formula	zone-centre TO phonon (lab-measured) [cm⁻¹]
InSb (F-43m, zincblende, 77 K)	180
ZnSe (zincblende)	205
Cd0.2Zn0.8Te (main mode of mixed crystal, 293 K)	173
C (Fd-3m, diamond, degenerate with LO)	1330
PbF2 (Fm-3m, fluorite, 298 K)	102
Si (diamond, wafer)	521
SrCl2 (Fm-3m, fluorite, F1u mode)	141
CsI	61
CuCl (zincblende, k = 0)	182
LiH (Fm-3m, NaCl type)	590
RbI (Fm-3m, NaCl type)	75
SiC (F-43m, film, 3C, epilayer on Si under residual biaxial tensile stress, not strain-free)	792
GaAs (approximate, disorder-activated mode, laser-mixed contact sample, 298 K)	269
LiF (film, 298 K)	305
BeO (infrared Lorentz oscillator parameter)	702